Measured properties

FeCl2 (CdCl2 type) | lab-measured | heat of fusion 43 kJ/mol
Bi2Te3 (R-3m) | lab-measured | heat of fusion 119 kJ/mol
Er (hP) | lab-measured | heat of fusion 20 kJ/mol
V (bcc) | lab-measured | heat of fusion 23 kJ/mol
Au (Fm-3m, fcc) | lab-measured | heat of fusion 13 kJ/mol
Yb | lab-measured | heat of fusion 7.5 kJ/mol
Mn | lab-measured | heat of fusion 12 kJ/mol
S (crystal I) | lab-measured | heat of fusion 1.7 kJ/mol
YI3 | lab-measured | heat of fusion 50 kJ/mol
KCl (sylvite) | lab-measured | heat of fusion 27 kJ/mol
RuO4 | lab-measured | heat of fusion 11 kJ/mol
BeF2 | lab-measured | heat of fusion 4.8 kJ/mol
P (P4 molecular) | lab-measured | heat of fusion 0.6 kJ/mol
Al2O3 | lab-measured | heat of fusion 109 kJ/mol
MgF2 (tetragonal) | lab-measured | heat of fusion 58 kJ/mol
CdBr2 | lab-measured | heat of fusion 34 kJ/mol
TaBr5 (monoclinic) | lab-measured | heat of fusion 45 kJ/mol
CdTe | lab-measured | heat of fusion 44 kJ/mol
Sb | lab-measured | heat of fusion 20 kJ/mol
BiBr3 | lab-measured | heat of fusion 22 kJ/mol
Cs (Im-3m, bcc) | lab-measured | heat of fusion 2.1 kJ/mol
Ag2SeO3 | lab-measured | heat of fusion 39 kJ/mol
BaSO4 | lab-measured | heat of fusion 41 kJ/mol
Na2SO4 | lab-measured | heat of fusion 23 kJ/mol
TlCl (Pm-3m, CsCl type (B2)) | lab-measured | heat of fusion 16 kJ/mol
Tl2CO3 | lab-measured | heat of fusion 18 kJ/mol
Cd2Na | lab-measured | heat of fusion 24 kJ/mol
Cu (fcc) | lab-measured | heat of fusion 13 kJ/mol
Cs (Im-3m, bcc, direct measurement) | lab-measured | heat of fusion 2.1 kJ/mol
Pb | lab-measured | heat of fusion 4.8 kJ/mol
NaBr | lab-measured | heat of fusion 26 kJ/mol
Xe (Fm-3m, fcc) | lab-measured | heat of fusion 2.3 kJ/mol